UO2 (approximate value) | lab-measured | melting point 2800 °C
Mo9O26 (high-temperature form II, incongruent, peritectic decomposition) | lab-measured | melting point 780 °C
Lu2SiO5 (C2/c, monoclinic C) | lab-measured | melting point 2050 °C
SmGaSb2 | lab-measured | melting point 1050 °C
YbBa2Cu3O7 (incongruent (peritectic)) | lab-measured | melting point 920 °C
Na3NO3(OH)2 | lab-measured | melting point 272 °C
Hg (solid) | lab-measured | melting point -38.7 °C
VC (Fm-3m, NaCl type) | lab-measured | melting point 2650 °C
LaTl | lab-measured | melting point 1182 °C
Tl2SiS3 (congruent) | lab-measured | melting point 580 °C
TeCl4 | lab-measured | melting point 224 °C
Cu2Sn4S9 (incongruent) | lab-measured | melting point 670 °C
PtF5(IF5) | lab-measured | melting point 140 °C
Ge | lab-measured | melting point 950 °C
Te (at 0.18 mm Hg) | lab-measured | melting point 450 °C
ZnO (approximate value) | lab-measured | melting point 2000 °C
MoO3 (in N2) | lab-measured | melting point 795.4 °C
N2O3 (solid) | lab-measured | melting point -102 °C
CaCl2(H2O)6 (nucleated, stabilized commercial product) | lab-measured | melting point 27 °C
SiS2 (orthorhombic) | lab-measured | melting point 1092 °C
MoSi2 | lab-measured | melting point 2000 °C
KCu4I4CN (approximate) | lab-measured | melting point 450 °C
HgCl2 (orthorhombic) | lab-measured | melting point 277 °C
(GeH3)3P | lab-measured | melting point -84 °C
AgGaGeS4 (orthorhombic, congruent, at equilibrium vapour pressure 56.81 kPa) | lab-measured | melting point 848 °C
Pt0.949Ir0.051 (liquidus temperature) | lab-measured | melting point 1795 °C
SiO2 (crystalline silica) | lab-measured | melting point 1713 °C
Co2Ge (hexagonal) | lab-measured | melting point 1200 °C
Y2C3 | lab-measured | melting point 1799 °C
Mn2P2O7 (approximate) | lab-measured | melting point 1200 °C
GaCl2 (orthorhombic) | lab-measured | melting point 170.5 °C
LiBH4 (P63mc, hexagonal) | lab-measured | melting point 280 °C